Values from experiment

- SiO2 (quartz, along c, 509 K): thermal conductivity (lab-measured) 6.4 W/(m K)
- Ge8Sb34Te58 (bulk sample): thermal conductivity (lab-measured) 1.8 W/(m K)
- Y3Al5O12 (Ia-3d, garnet, 300 K): thermal conductivity (lab-measured) 11.2 W/(m K)
- GaAs (undoped, 298 K): thermal conductivity (lab-measured) 44 W/(m K)
- Al2O3 (ceramic, sintered): thermal conductivity (lab-measured) 27 W/(m K)
- AlN (ceramic, >99.5% pure, Ca impurity): thermal conductivity (lab-measured) 140 W/(m K)
- Al2O3 (R-3c, sapphire, extrapolated linearly from 321.8 K, 300 K): thermal conductivity (lab-measured) 34.6 W/(m K)
- Pd (373 K): thermal conductivity (lab-measured) 73.269 W/(m K)